Measured properties

| formula | linear thermal expansion coefficient [10⁻⁶/K], experimental |
|---|---|
| Au (200 K) | 13.7 |
| Tl (average over crystal axes, 530 K) | 41.5 |